{"formula": "(NH4)3H(SO4)2 (along c, 298 K)", "source": "experimental", "static permittivity": 16}
{"formula": "BN (polycrystal, at 8.5 GHz, pyrolytic, density 2.14 g/cm3)", "source": "experimental", "static permittivity": 5.12}